When SrF2 (Hill average of single-crystal elastic constants, 300 K) is measured, the longitudinal speed of sound is 5.208 km/s. Researchers measured EuS (Fm-3m, cubic, along [100], 77 K) and found that its longitudinal speed of sound is 4.74 km/s. Researchers measured SiO2 (amorphous, fused quartz, hypersonic, specimen B, 318 K) and found that its longitudinal speed of sound is 5.845 km/s. When C (Fd-3m, diamond, average longitudinal velocity) is measured, the longitudinal speed of sound is 18.3 km/s. Researchers measured Pb (isotropic medium value, 298 K) and found that its longitudinal speed of sound is 2.23 km/s. Researchers measured LiNbO3 (3m, along [100]) and found that its longitudinal speed of sound is 6.57 km/s. When CaTiO3 (perovskite, isotropic aggregate value) is measured, the longitudinal speed of sound is 8.84 km/s. When Co (hexagonal, along [100], 293 K) is measured, the longitudinal speed of sound is 5.91 km/s. Researchers measured CdSe (hexagonal, along c, 293 K) and found that its longitudinal speed of sound is 3.856 km/s. Researchers measured LiTaO3 (acoustic velocity for backward Brillouin scattering) and found that its longitudinal speed of sound is 6.19 km/s. Researchers measured Sr60Mg18Zn22 (amorphous) and found that its longitudinal speed of sound is 2.862 km/s. When CdGeAs2 (chalcopyrite) is measured, the longitudinal speed of sound is 3.78 km/s. Researchers measured Mg1.86Fe0.14SiO4 (olivine, along [010]) and found that its longitudinal speed of sound is 7.725 km/s. Researchers measured NaF (along [110]) and found that its longitudinal speed of sound is 5.52 km/s. When C (pyrolytic carbon, soft) is measured, the longitudinal speed of sound is 3.31 km/s. When Al23O27N5 (Fd-3m, ceramic, spinel) is measured, the longitudinal speed of sound is 10.3 km/s.